Reported measurements

compound, source, unit cell
Ti4P3 (cubic), experimental, a = 7.425 Å
NdCo2.7Ga2.3 (HoNi2.6Ga2.4 type), experimental, "a = 8.868 Å, c = 4.113 Å"